Researchers measured ZrSiO4 (at 589 nm, zircon, mean index) and found that its refractive index is 1.95.
Researchers measured Al2SiO5 (at 589 nm, kyanite, birefringent, single value) and found that its refractive index is 1.72.
Researchers measured GaAs (F-43m, zincblende, 300 K) and found that its refractive index is 3.3.
Researchers measured KAlSi2O6 (at 589 nm, leucite, natural crystal, slightly sodic) and found that its refractive index is 1.509.
When Ti (at 633 nm) is measured, the refractive index is 2.1532.
When Eu2O3 (Ia-3, at 589 nm, C) is measured, the refractive index is 1.983.
Researchers measured HfOCl2(H2O)8 (at 589 nm, least principal value) and found that its refractive index is 1.543.
When (NH4)4CeF8 (at 589 nm, greatest principal value) is measured, the refractive index is 1.485.
Researchers measured CaSO4 (Cmcm, at 589 nm, anhydrite, greatest principal value) and found that its refractive index is 1.609.
Researchers measured Zn2(AsO4)(OH) (at 589 nm, adamite, middle principal value) and found that its refractive index is 1.728.
Researchers measured Nd0.1Y0.9Al3(BO3)4 (at 589.3 nm, along c) and found that its refractive index is 1.7018.
Researchers measured CuTeO3(H2O) (Pmma, at 589 nm, graemite, greatest principal value) and found that its refractive index is 2.2.
When CsH2AsO4 (at 347.2 nm, along c, 298 K) is measured, the refractive index is 1.5722.
When Si3N4 (amorphous, film, LPCVD film) is measured, the refractive index is 1.99.
Researchers measured HfOCl2(H2O)8 (at 589 nm, tetragonal, in the basal plane) and found that its refractive index is 1.557.
Researchers measured Ce(SO4)2(H2O)4 (at 589 nm, greatest principal value) and found that its refractive index is 1.784.
When C (Fd-3m, at 670 nm, diamond) is measured, the refractive index is 2.408.
Researchers measured Na4Al3Si3O12Cl (at 406 nm, sodalite, natural, blue) and found that its refractive index is 1.496.
When SiO2 (amorphous, film, at 632.8 nm, rf-sputtered) is measured, the refractive index is 1.475.
Researchers measured K2Pt(NO2)2Cl4 (isomer with NO2 trans to Cl, middle principal value) and found that its refractive index is 1.77.
Researchers measured Cu2B2Cl2O4(H2O)4 (P4/nmm, at 589 nm, bandylite, along c) and found that its refractive index is 1.641.
Researchers measured CaAl2Si4O12(H2O)6 (R-3m, at 589 nm, chabazite, in the basal plane) and found that its refractive index is 1.484.
Researchers measured GaN (P63mc, at 366.8 nm, wurtzite) and found that its refractive index is 2.65.
When InPS4 (at 508.6 nm, along c) is measured, the refractive index is 2.5125.
When CaHPO4(H2O)2 (at 589 nm, brushite, middle principal value) is measured, the refractive index is 1.545.
When MgHPO4(H2O)3 (Pbca, at 589 nm, newberyite, middle principal value) is measured, the refractive index is 1.518.
Researchers measured Sm2(SO4)3(H2O)8 (C2/c, at 589 nm, monoclinic, middle principal value) and found that its refractive index is 1.5516.
Researchers measured KIO3 (at 589 nm, least principal value) and found that its refractive index is 1.6959.
Researchers measured PbSO4 (at 589 nm, anglesite, natural mineral) and found that its refractive index is 1.88.
Researchers measured SiO2 (amorphous, film, approximate, thermally grown) and found that its refractive index is 1.46.
Researchers measured LiIO3 (at 1064.2 nm, along c, 298 K) and found that its refractive index is 1.7168.
When FeSO4(H2O)7 (at 589 nm, melanterite, middle principal value) is measured, the refractive index is 1.479.